Values from experiment

As measured, Fe2.875Cr0.125Al0.5Si0.5 (Fe with 7 Fe nearest neighbours (disorder component), for Fe, 298 K) is found to have a hyperfine field of 25.2 T.
Fe2O3 (R-3c, powder, α, hematite, for Fe, 298 K) was studied experimentally, and its hyperfine field equals 50.4 T.
Dy(Fe0.7Co0.05Al0.25)2 (Fd-3m, C15 Laves, average over Fe sites, for Fe, 4.2 K) was studied experimentally, and its hyperfine field equals 14.64 T.
As measured, Fe0.7Y0.3 (amorphous, average of field distribution, extrapolated to 0 K by Bloch law, melt-spun ribbon, for Fe, 0 K) is found to have a hyperfine field of 20.8 T.
CuFe2O4 (tetragonal, sextet with the larger isomer shift, for Fe) was studied experimentally, and its hyperfine field equals 50.5 T.
BaCo0.2Zn0.2Ti0.4Fe11.2O19 (P63/mmc, polycrystal, M-type hexaferrite (magnetoplumbite), 4f2 site, for Fe, 298 K) was studied experimentally, and its hyperfine field equals 49.8 T.
As measured, Tb3Fe26Cr3 (average over Fe sites, for Fe, 4.2 K) is found to have a hyperfine field of 26.5 T.
As measured, Fe ((110) face, surface-layer atoms of (110) surface, not bulk, for Fe) is found to have a hyperfine field of 30.88 T.
As measured, BaFe10Mn2O19 (hexaferrite, 2b site, for Fe, 80 K) is found to have a hyperfine field of 42.7 T.
CoFe2O4 (Fd-3m, spinel, B site with 3 Co nearest A neighbours, quenched sample, for Fe, 298 K) was studied experimentally, and its hyperfine field equals 44.5 T.
As measured, Lu2Fe14B (4e site, for Fe, 298 K) is found to have a hyperfine field of 27.1 T.
GdAl2 (dilute 119Sn impurity in host, for Sn, 5 K) was studied experimentally, and its hyperfine field equals 29.3 T.
Th2Fe14B (mean over Fe sites, for Fe, 4.2 K) was studied experimentally, and its hyperfine field equals 31.7 T.
Fe3O4 (Fd-3m, magnetite, smaller-field sextet of two, for Fe, 297 K) was studied experimentally, and its hyperfine field equals 46 T.
As measured, Rb2FeF4 (for Fe, 4.2 K) is found to have a hyperfine field of 36.4 T.
Fe (powder, α, residual Fe in Nd-Fe powder milled 12 h, for Fe, 298 K) was studied experimentally, and its hyperfine field equals 32.9 T.
GdFe5Al7 (I4/mmm, ThMn12 type, for Gd) was studied experimentally, and its hyperfine field equals 27.7 T.
As measured, Fe2O3 (R-3c, powder, hematite, natural hematite in red ochre, minor component (15% area), for Fe, 298 K) is found to have a hyperfine field of 51.4 T.
BaFe10Mn2O19 (hexaferrite, 12k site, for Fe, 80 K) was studied experimentally, and its hyperfine field equals 49.6 T.
CoFe2O4 (spinel, tetrahedral A site, for Fe) was studied experimentally, and its hyperfine field equals 51 T.
As measured, Eu3O4 (Eu2+ site, extrapolated to 0 K, for Eu) is found to have a hyperfine field of 30.5 T.
As measured, Y2Fe14B (8j2 site, for Fe, 298 K) is found to have a hyperfine field of 32.7 T.
As measured, YBa2Cu3O6 (powder, Cu(2) plane site, antiferromagnetic state, low oxygen content (y near 6), for Cu) is found to have a hyperfine field of 7.95 T.
FePt (polycrystal, A1 (disordered fcc), phase in multiphase ribbon annealed at 600 C, for Fe, 298 K) was studied experimentally, and its hyperfine field equals 28 T.